Laboratory data

LiI (Fm-3m, rock salt, mostly low-temperature values) was studied experimentally, and its band gap equals 6.1 eV.
P (violet-P11) was studied experimentally, and its band gap equals 2.0 eV.